Experimental results

When Na (bcc, 90 K) is measured, the Poisson's ratio is 0.315.
Researchers measured Ba (Im-3m, bcc, 293 K) and found that its Poisson's ratio is 0.229.
Researchers measured CsBr (polycrystal, Hill average computed from single-crystal elastic constants, 293 K) and found that its Poisson's ratio is 0.266.
Researchers measured Al (soft, 99.99% pure) and found that its Poisson's ratio is 0.34.